Ti2O3 (R-3c, corundum, calculated density) by measurement -> density 4490 kg/m³
W (1200 K) by measurement -> density 19000 kg/m³
Pt (800 K) by measurement -> density 21100 kg/m³
N2 (solid, 21 K) by measurement -> density 1030 kg/m³
TiO2 (α-PbO2 type, orthorhombic, theoretical (X-ray) density) by measurement -> density 4350 kg/m³
CaCO3 (orthorhombic, 298 K) by measurement -> density 2930 kg/m³
Be (293 K) by measurement -> density 1820 kg/m³
PbAl2O4 (P21) by measurement -> density 5640 kg/m³
Mn2.8Ga (tetragonal, from X-ray cell, 300 K) by measurement -> density 6840 kg/m³
Zr0.7Y0.5Pr0.1O2.3 (Fm-3m, cubic fluorite) by measurement -> density 5690 kg/m³
Co(NO3)2(H2O)6 (298 K) by measurement -> density 1870 kg/m³
Pr2(WO4)3 (C2/c) by measurement -> density 6870 kg/m³
ZnSO4(H2O)7 (298 K) by measurement -> density 1960 kg/m³
Mg0.8Fe0.2SiO3 (orthorhombic) by measurement -> density 3350 kg/m³
Co (293 K) by measurement -> density 8900 kg/m³
Gd by measurement -> density 7900 kg/m³
H2 (solid, para-hydrogen, 1 K) by measurement -> density 89 kg/m³
H2O (ice, 273.15 K) by measurement -> density 916 kg/m³
VF3 (rhombohedral) by measurement -> density 3360 kg/m³
Mn (α, 293 K) by measurement -> density 7430 kg/m³
Au0.8348Cu0.1652 (293 K) by measurement -> density 18000 kg/m³
Cu (150 K) by measurement -> density 9000 kg/m³
Pu (δ′, 723 K) by measurement -> density 16000 kg/m³
Sr2FeMoO6 (tetragonal double perovskite) by measurement -> density 5710 kg/m³
CuCl2(H2O)2 (298 K) by measurement -> density 2540 kg/m³
Fe (polycrystal, commercial purity) by measurement -> density 7890 kg/m³
Eu2(WO4)3 (C2/c) by measurement -> density 7440 kg/m³
Be2B (Fm-3m, CaF2 type) by measurement -> density 1890 kg/m³
Si (diamond, 298 K) by measurement -> density 2330 kg/m³
FeP by measurement -> density 6070 kg/m³
Cr (100 K) by measurement -> density 7160 kg/m³
Ca2Al2SiO7(H2O)8 (AFm) by measurement -> density 1940 kg/m³